Experimental results

CoSO4(H2O)6 (298 K) by measurement -> heat capacity 84.46 cal/(mol K)
RbSH (α, constant Cp from heat content over range, 298 to 403 K) by measurement -> heat capacity 18.9 cal/(mol K)
MgSiO3 (298 K) by measurement -> heat capacity 19.4 cal/(mol K)
MgH2 (298 K) by measurement -> heat capacity 8.443 cal/(mol K)
NbCr2 (298 K) by measurement -> heat capacity 17.45 cal/(mol K)
RbF (298 K) by measurement -> heat capacity 12.6 cal/(mol K)
NdN (293 K) by measurement -> heat capacity 11.53 cal/(mol K)
VSi2 (298 K) by measurement -> heat capacity 15.379 cal/(mol K)
Mn4N (298 K) by measurement -> heat capacity 31.254 cal/(mol K)
Ca (α, 298.15 K) by measurement -> heat capacity 6.26 cal/(mol K)
TlCl (297 K) by measurement -> heat capacity 12.67 cal/(mol K)
NaPO3 (mean over range, 290 to 319 K) by measurement -> heat capacity 22.1 cal/(mol K)
Ce2(MoO4)3 (273 to 297 K) by measurement -> heat capacity 96 cal/(mol K)
Ce2(SO4)3 (constant value given for the temperature range, 273 to 373 K) by measurement -> heat capacity 66.4 cal/(mol K)
CuFe2O4 (298 K) by measurement -> heat capacity 35.463 cal/(mol K)
C (graphite, 298.15 K) by measurement -> heat capacity 2.066 cal/(mol K)
NiSe1.143 (298 K) by measurement -> heat capacity 13.162 cal/(mol K)
Yb by measurement -> heat capacity 6.16 cal/(mol K)
MgCl2 (298 K) by measurement -> heat capacity 17 cal/(mol K)
VC0.88 (298.15 K) by measurement -> heat capacity 7.722 cal/(mol K)
GdCl3 (298 K) by measurement -> heat capacity 23.497 cal/(mol K)
As2S2 (298 K) by measurement -> heat capacity 22.482 cal/(mol K)
Sc by measurement -> heat capacity 6.09 cal/(mol K)
LiCl(H2O) (mean over temperature range, 279 to 360 K) by measurement -> heat capacity 23.5 cal/(mol K)